- MnAl(PO3OH)2(OH)(H2O)6 (sinkankasite, triclinic): unit cell (experimental) c = 6.86 Å
- Ti5Al2Nb (T, ordered tetragonal): unit cell (experimental) a = 6.5 Å, c = 6.6 Å
- PbMo6Cl14 (Pn-3): unit cell (experimental) a = 12.95 Å
- ReO3 (Pm-3m, ReO3 type): unit cell (experimental) a = 3.751 Å
- Ni2MnGa (tetragonal martensite): unit cell (experimental) a = 5.9 Å
- LaCo5 (P6/mmm, CaCu5 type): unit cell (experimental) a = 5.105 Å, c = 3.996 Å
- FeZn13 (ξ, monoclinic): unit cell (experimental) a = 13.424 Å, b = 7.608 Å, c = 5.061 Å
- BaO2(H2O)8 (P4/mcc, tetragonal): unit cell (experimental) a = 6.509 Å, c = 11.418 Å
- CaMn2(BeSiO4)3 (trimerite): unit cell (experimental) b = 7.62 Å
- Nd2(SO4)3(H2O)8 (298 K): unit cell (experimental) c = 18.42 Å
- Ho2Si2O7 (monoclinic, unique axis c setting): unit cell (experimental) a = 4.686 Å, b = 5.58 Å, c = 10.84 Å
- YFeO3 (orthorhombic perovskite): unit cell (experimental) a = 5.282 Å, b = 5.596 Å, c = 7.605 Å
- DyCoO3 (powder, orthorhombic, nominal oxygen content): unit cell (experimental) a = 5.16 Å, b = 5.4 Å, c = 7.37 Å
- YSi2 (I41/amd, alpha-ThSi2 type): unit cell (experimental) a = 4.04 Å, c = 13.42 Å
- SmCrO3 (perovskite, cubic or pseudocubic cell): unit cell (experimental) a = 3.812 Å
- (K0.62Na0.38)2(UO2)2(Si5O13)(H2O)3 (weeksite): unit cell (experimental) a = 7.092 Å, b = 17.888 Å, c = 7.113 Å
- CsC60 (fcc, nominal composition): unit cell (experimental) a = 14.09 Å
- V2O3F (P42/mnm, rutile): unit cell (experimental) a = 4.57 Å, c = 2.94 Å
- Bi2Sr2CaCu2O8 (orthorhombic): unit cell (experimental) a = 5.4 Å, b = 5.41 Å
- BaZrO3 (perovskite, cubic or pseudocubic cell): unit cell (experimental) a = 4.19 Å
- Sr4Nb4O14: unit cell (experimental) a = 3.954 Å, b = 26.767 Å, c = 5.696 Å
- SrCO3 (powder, strontianite, 299 K): unit cell (experimental) a = 5.107 Å, b = 8.414 Å, c = 6.029 Å
- SrI2 (SrI2-I orthorhombic): unit cell (experimental) a = 15.22 Å, b = 8.22 Å, c = 7.9 Å
- K2Mo6S6 (P63/m): unit cell (experimental) a = 8.76 Å, c = 4.42 Å